Reported measurements

| composition | linear thermal expansion coefficient [10⁻⁶/K], measured |
|---|---|
| K2SO4 (along b, 293 to 673 K) | 33.4 |